## Cr0.5Co0.5Ge4 (powder, pseudo-tetragonal, β-NiHg4-related, synthesized at 6 GPa, quenched, 298 K)
Experimental results
unit cell: a = 11.117 Å, b = 10.932 Å, c = 5.559 Å

## Ag0.88Ce3GeS7 (hexagonal)
Experimental results
unit cell: a = 10.39 Å, c = 5.843 Å

## U(PO4)(OH)(H2O)2.7 (vyacheslavite)
Experimental results
unit cell: a = 6.96 Å, b = 9.1 Å, c = 12.38 Å

## K1.8Na1.2(UO2)BSi4O12
Experimental results
unit cell: a = 15.547 Å, b = 14.34 Å, c = 11.732 Å

## UTe3O9 (Pa-3, cliffordite)
Experimental results
unit cell: a = 11.37 Å

## Mn81.5Si18.5 (ν)
Experimental results
unit cell: a = 16.992 Å, b = 28.634 Å, c = 4.656 Å

## HoP5O14 (type II)
Experimental results
unit cell: a = 12.88 Å, b = 12.77 Å, c = 12.42 Å

## IrAs2
Experimental results
unit cell: a = 6.055 Å, b = 6.072 Å, c = 6.159 Å

## Nb3CoAl2C (Fd-3m, eta (filled Ti2Ni type))
Experimental results
unit cell: a = 11.62 Å

## PbNbS3 (tetragonal)
Experimental results
unit cell: a = 4.07 Å, c = 11.92 Å

## HgS (P3121, cinnabar)
Experimental results
unit cell: a = 4.15 Å, c = 9.5 Å

## GdOs2 (P63/mmc, MgZn2 type (C14))
Experimental results
unit cell: a = 5.319 Å, c = 8.838 Å

## Cu3AsSe4 (I-42d)
Experimental results
unit cell: a = 5.57 Å

## BaPaO3 (cubic perovskite)
Experimental results
unit cell: a = 4.45 Å

## UGa2 (P6/mmm, AlB2 type)
Experimental results
unit cell: a = 4.21 Å, c = 4.01 Å

## Xe (fcc)
Experimental results
unit cell: a = 6.132 Å

## Li1.04Ni0.5Co0.2Mn0.3O2 (R-3m, powder)
Experimental results
unit cell: a = 2.874 Å, c = 14.246 Å

## Mn2TiO4 (P4322, α, tetragonal distorted spinel)
Experimental results
unit cell: c = 8.567 Å

## Cs2LiFeF6 (R-3m, 12L elpasolite, Cs2NaCrF6 type, metastable high-pressure form)
Experimental results
unit cell: a = 6.187 Å, c = 29.67 Å

## Ga2CoO4 (Fd-3m, spinel)
Experimental results
unit cell: a = 8.323 Å

## Br2 (A14 (I2 type), Bmab setting, 123 K)
Experimental results
unit cell: a = 6.68 Å, b = 8.74 Å, c = 4.49 Å

## Nb2C (hexagonal, 32.4 at.% C, with NbC present)
Experimental results
unit cell: a = 3.119 Å, c = 4.966 Å

## Cu2Tl2SnTe4 (tetragonal)
Experimental results
unit cell: a = 8.382 Å, c = 7.118 Å

## Ni2SiO4 (olivine)
Experimental results
unit cell: a = 4.729 Å, b = 10.131 Å, c = 5.915 Å